Laboratory data

compound, source, piezoelectric coefficient d31 [pC/N]
"PbZn0.3033Nb0.6067Ti0.09O3 (tetragonal perovskite, transverse, poled along pseudocubic [001], 403 K)", lab-measured, -266
"PbZr0.65Ti0.35O3 (film, (111)-oriented film on substrate)", lab-measured, -160
"Pb(Zn0.3067Nb0.6133Ti0.08)O3 (poled along [001], 298 K)", lab-measured, -1400
"BaTiO3 (ceramic, poled, ultrasonic frequency, 298 K)", lab-measured, -78